LiAlSi2O6 (P21/c, spodumene P21/c, high-pressure phase) by measurement -> bulk modulus 119 GPa
NH4Br (solid) by measurement -> bulk modulus 17 GPa
MgSiO3 (perovskite, adiabatic, aggregate average) by measurement -> bulk modulus 264 GPa
Na (300 K) by measurement -> bulk modulus 5.9 GPa
BeO by measurement -> bulk modulus 250 GPa
TiO2 (P42/mnm, rutile, adiabatic) by measurement -> bulk modulus 216 GPa
Cr (Im-3m, bcc, 298 K) by measurement -> bulk modulus 162 GPa
Cr (Im-3m, bcc, adiabatic, approximate, 293 K) by measurement -> bulk modulus 170 GPa